Reported measurements

According to lab measurements, ZnO has a piezoelectric coefficient d33 of 12 pC/N.
According to lab measurements, K0.45Na0.55NbO3 (ceramic, orthorhombic perovskite, with 0.5 mol% K4CuNb8O23 added, poled ceramic, 298 K) has a piezoelectric coefficient d33 of 100 pC/N.
According to lab measurements, PbTiO3 (ceramic, poled ceramic) has a piezoelectric coefficient d33 of 51 pC/N.
According to lab measurements, Bi0.47Na0.4324Ag0.0376Ba0.06TiO3 (ceramic, poled ceramic, 298 K) has a piezoelectric coefficient d33 of 160 pC/N.
According to lab measurements, Pb(Zn0.307Nb0.613Ti0.08)O3 (point group 3m, along [111]) has a piezoelectric coefficient d33 of 84 pC/N.
According to lab measurements, Na0.25K0.25Bi0.5TiO3 (ceramic, perovskite, 298 K) has a piezoelectric coefficient d33 of 150 pC/N.
According to lab measurements, PbNb2O6 (ceramic, poled piezoceramic) has a piezoelectric coefficient d33 of 80 pC/N.
In the laboratory, ((Pb0.94Sr0.06)(Zr0.57Ti0.43)O3)0.9(Pb(Mn0.3333Nb0.6667)O3)0.1 (ceramic) shows a piezoelectric coefficient d33 of 154 pC/N.
In the laboratory, PbZr0.52Ti0.48O3 (film, random orientation, film on substrate) shows a piezoelectric coefficient d33 of 194 pC/N.
In the laboratory, BaTiO3 (ceramic, tetragonal, 298 K) shows a piezoelectric coefficient d33 of 190 pC/N.
According to lab measurements, Pb(Zr0.4Ti0.6)O3 (film, epitaxial film on SrTiO3 (100), converse effect, zero DC bias, 17 kHz, along c) has a piezoelectric coefficient d33 of 45 pC/N.
According to lab measurements, SrBi2Nb1.9V0.1O9 (ceramic, hot-forged, grain-oriented, poled) has a piezoelectric coefficient d33 of 31.7 pC/N.
According to lab measurements, BaTiO3 (approximate typical value) has a piezoelectric coefficient d33 of 190 pC/N.
In the laboratory, BaTiO3 (ceramic, poled ceramic, effective value) shows a piezoelectric coefficient d33 of 190 pC/N.
In the laboratory, (Bi0.5Na0.5TiO3)0.995(BaCu0.5W0.5O3)0.005 shows a piezoelectric coefficient d33 of 80 pC/N.
According to lab measurements, PbNb2O6 (charge sensitivity) has a piezoelectric coefficient d33 of 80 pC/N.
According to lab measurements, Na0.495K0.495Sr0.01Nb0.99Ti0.01O3 (ceramic) has a piezoelectric coefficient d33 of 90 pC/N.
According to lab measurements, Pb0.88La0.12(Zr0.4Ti0.6)0.97O3 has a piezoelectric coefficient d33 of 235 pC/N.
In the laboratory, K0.582Na0.388Li0.03Nb0.8Ta0.2O3 (ceramic, poled, sintered 1140 C 2 h) shows a piezoelectric coefficient d33 of 199 pC/N.
According to lab measurements, K0.40Na0.60NbO3 (unpoled, grown with internal stress, maximum value, 298 K) has a piezoelectric coefficient d33 of 1500 pC/N.
According to lab measurements, Ba0.97Ca0.03Ti0.9995Mn0.0005O3 (ceramic, 3 at.% Li-doped, sintered from solvothermal powder) has a piezoelectric coefficient d33 of 234 pC/N.
In the laboratory, K0.44Na0.52Li0.04Nb0.86Ta0.1Sb0.04O3 (ceramic, grain-textured) shows a piezoelectric coefficient d33 of 416 pC/N.
According to lab measurements, K0.5Na0.5NbO3 (film) has a piezoelectric coefficient d33 of 64.5 pC/N.
According to lab measurements, Pb(Ti0.465Zr0.535)O3 (ceramic, near morphotropic phase boundary, highest value) has a piezoelectric coefficient d33 of 200 pC/N.